Laboratory data

Researchers measured Ni0.81Fe0.19 (Permalloy 81Ni/19Fe, 300 K) and found that its saturation magnetisation is 1.1 T.
Researchers measured Y3Fe3.55Sc0.25Ga1.2O12 (film, garnet, epitaxial on (111) GGG, nominal composition) and found that its saturation magnetisation is 0.018 T.
Researchers measured Fe0.887Si0.113 (Fe-6 wt% Si lamination, 300 K) and found that its saturation magnetisation is 1.9 T.
When Y1.3Eu1.7Al1Fe4O12 (Ia-3d, film, garnet, LPE epitaxial film on {111} Gd3Ga5O12) is measured, the saturation magnetisation is 0.025 T.
When Fe (approximate saturation flux density, 99.95% pure) is measured, the saturation magnetisation is 2.2 T.
Researchers measured MnBi (low-temperature phase (LTP)) and found that its saturation magnetisation is 0.75 T.
When Fe (purified iron, 0.05% impurity) is measured, the saturation magnetisation is 2.15 T.
When La(Fe0.8Al0.2)13 (amorphous, film, bulk magnetisation, 290 K) is measured, the saturation magnetisation is 1.08 T.
When SrFe11.8O19 (P63/mmc, M-type hexaferrite) is measured, the saturation magnetisation is 0.417 T.
Researchers measured Ni (extrapolated to 0 K, 0 K) and found that its saturation magnetisation is 0.656 T.
Researchers measured Fe (α) and found that its saturation magnetisation is 2.1 T.
When NiFe2O4 (Fd-3m, spinel, 298 K) is measured, the saturation magnetisation is 0.328 T.
When Co (hcp, 298 K) is measured, the saturation magnetisation is 1.787 T.
Researchers measured GdCl3 (Y(OH)3 type) and found that its saturation magnetisation is 0.844 T.
When Fe40Co40B20 (amorphous) is measured, the saturation magnetisation is 1.499 T.
Researchers measured TiO2 (film, approximate, undoped 220 nm laser-deposited film, attributed to oxygen vacancies or defects, 300 K) and found that its saturation magnetisation is 0.0251 T.
Researchers measured Ni (0 K) and found that its saturation magnetisation is 0.64 T.
Researchers measured Mn1.54Ga (P4/mmm, film, L1_0, on MgO (001), 300 K) and found that its saturation magnetisation is 0.628 T.
When Sr2FeMoO6 (tetragonal double perovskite, 298 K) is measured, the saturation magnetisation is 0.251 T.
Researchers measured CrO2 (film, 1.3 um film, near 0 K, 0 K) and found that its saturation magnetisation is 0.817 T.
When Fe74Ni4Mo3B17Si2 (amorphous, metallic glass, saturation induction) is measured, the saturation magnetisation is 1.28 T.
When Ni0.444Co0.245Fe0.311 (baked, nominal composition) is measured, the saturation magnetisation is 1.55 T.
When CrBr3 is measured, the saturation magnetisation is 0.339 T.
When Fe3O4 is measured, the saturation magnetisation is 0.588 T.